Reported measurements

composition, source, refractive index
"CaSO4 (at 486 nm, anhydrite, least principal value)", measured, 1.6
"AgGaSe2 (at 10000 nm, along c)", measured, 2.6
"Ge (near band gap, long-wavelength side, 300 K)", measured, 4.1
"SrCO3 (at 589 nm, greatest principal value, 298 K)", measured, 1.7
"(NaH2PO3)2(H2O)5 (at 589 nm, greatest principal value)", measured, 1.4
"C (diamond, approximate, visible light)", measured, 2.4
"Ca3Al2O6(H2O)6 (at 589 nm, isometric)", measured, 1.6
"CdS (P63mc, at 1400 nm, wurtzite, in the basal plane)", measured, 2.3
"Ca0.45Fe1.55Si2O6 (at 589 nm, clinopyroxene, least principal value)", measured, 1.8
"KI (long-wavelength electronic limit n_inf, extrapolated)", measured, 1.6
"Mg2Si2O6 (at 589 nm, enstatite (orthopyroxene), pure end-member, middle principal value)", measured, 1.7
"Bi2O3 (P21/c, at 589 nm, α)", measured, 2.4